Measured properties

Cu (Fm-3m, fcc, for D) by measurement -> activation energy of diffusion 37.8 kJ/mol
Ni (for Al) by measurement -> activation energy of diffusion 270 kJ/mol
V (for V, 1633 to 2103 K) by measurement -> activation energy of diffusion 394.15 kJ/mol
Y3Al5O12 (for O, 1333 to 1823 K) by measurement -> activation energy of diffusion 325 kJ/mol
(ZrO2)0.905(Y2O3)0.095 (self-diffusion, 18O2 exchange gas, for O) by measurement -> activation energy of diffusion 84 kJ/mol
Ag (for Sb, 741 to 1215 K) by measurement -> activation energy of diffusion 160 kJ/mol
V (Im-3m, bcc, for V) by measurement -> activation energy of diffusion 308 kJ/mol
Co (chemical diffusion, 0-15.2 at% Cr, for Cr, 1273 to 1573 K) by measurement -> activation energy of diffusion 253.7 kJ/mol
Ni (for Al, 914 to 1212 K) by measurement -> activation energy of diffusion 260 kJ/mol
Fe (Im-3m, α, for Ni) by measurement -> activation energy of diffusion 246 kJ/mol
Fe0.98V0.02 (for Fe, 973 to 1773 K) by measurement -> activation energy of diffusion 236.6 kJ/mol
CeO2 (for O, 1123 to 1423 K) by measurement -> activation energy of diffusion 103.7 kJ/mol